Task: give the experimental result for Sb.
Answer: melting point 630 °C

Task: give the experimental result for Cu2Sn3S7 (monoclinic, congruent, approximate).
Answer: melting point 803 °C

Task: give the experimental result for Fe (99.97% pure).
Answer: melting point 1540 °C

Q: What melting point has been measured for PbMoO4 (wulfenite)?
A: 1060 °C.

Q: What melting point has been measured for Cu2SnTe3 (incongruent)?
A: 407 °C.

Q: What melting point has been measured for Ca3MgSi2O8 (incongruent)?
A: 1580 °C.

Q: What melting point has been measured for Cu2FeGeS4 (congruent)?
A: 983 °C.

Q: What melting point has been measured for Pa?
A: 1550 °C.

Task: give the experimental result for Hf (rounded to nearest 100 °C).
Answer: melting point 2200 °C

Q: What melting point has been measured for TiAl (P4/mmm, L1_0)?
A: 1460 °C.

Q: What melting point has been measured for PuI3 (Cmcm, orthorhombic, PuBr3 type)?
A: 777 °C.

Task: give the experimental result for (NPCl2)6.
Answer: melting point 91 °C

Task: give the experimental result for Nb2O5.
Answer: melting point 1520 °C

Q: What melting point has been measured for SrSO4 (orthorhombic)?
A: 1610 °C.

Task: give the experimental result for La(NO3)3(H2O)6 (α, congruent melting of hydrate).
Answer: melting point 65 °C

Q: What melting point has been measured for ThB4?
A: 2500 °C.